Q: What longitudinal speed of sound has been measured for C (Fd-3m, diamond)?
A: 18240 m/s.